Some typical values of the band gap are 1.8 eV for Cs₃BAs₂, 2.5 eV for Cs₂Tl₂Cl₆, 1.6 eV for Cs₂PdBr₆, 2.8 eV for CsSnCl₃, 0.95 eV for Cs₂AgTlBr₆ and 3.7 eV for Cs₂Nb₄O₁₁.